Measured properties

composition & method & density [g/cm³] \\
\hline
Mg3Si4O10(OH)2 (talc, at STP) & experiment & 2.784 \\
Sn (at STP) & experiment & 7.3 \\
Cu (initial density of shock samples) & experiment & 8.93 \\
LiMn2O4 & experiment & 4.2 \\
SiO2 (cristobalite, made from quartz glass, 298 K) & experiment & 2.33 \\
TaP (α) & experiment & 11.04 \\
Cu2HgGeS4 (I-42m, stannite, 300 K) & experiment & 5.53 \\
Cu2Se (cubic, 303 K) & experiment & 6.749 \\
Sr3Al3Si13O2N21 (powder, monoclinic, calculated from lattice parameters) & experiment & 3.475 \\
Pb3(PO4)2 (C2/c, low-temperature monoclinic) & experiment & 7.43 \\
Y2(SO4)3 (R-3, powder, rhombohedral) & experiment & 2.776 \\
LiNbO3 & experiment & 4.6 \\
Fe2Ti3O9 (arizonite) & experiment & 4.25 \\
Cu2S (high-digenite, I, cubic, X-ray density, 738 K) & experiment & 5.633 \\
Pr2(SO4)3(H2O)8 (C2/c) & experiment & 2.83 \\
Cs (at STP) & experiment & 1.9 \\
Lu3Al5O12 (Ia-3d, garnet) & experiment & 6.7 \\
SiO2 (amorphous, pressure-compacted vitreous silica, then annealed at 700 C) & experiment & 2.21 \\
Ag (hammered) & experiment & 10.51 \\
Rh (fcc, 293.15 K) & experiment & 12.38 \\
BaBe(PO4)F (babefphite) & experiment & 4.31 \\
GdSi2 (orthorhombic, distorted ThSi2 type) & experiment & 6.4 \\
Pb6Bi2S9 (aschamalmite) & experiment & 7.33 \\
SrFe12O19 (P63/mmc, magnetoplumbite (M-type), 298 K) & experiment & 5.15 \\
Be4Si2O7(OH)2 (bertrandite, natural mineral, water content above ideal) & experiment & 2.603 \\
RbIBr2 (orthorhombic) & experiment & 3.84 \\
Ac (293 K) & experiment & 10.04 \\
BeAl2O4 (Pnma, olivine) & experiment & 3.69 \\
Hg3Se2Br2 & experiment & 7.6 \\
(NH4)2CeF6 (Pbcn) & experiment & 3.05 \\
K2S (Fm-3m, fluorite) & experiment & 1.81 \\
B4C (ceramic, rhombohedral, technical-grade ceramic, approximate guide value) & experiment & 2.5 \\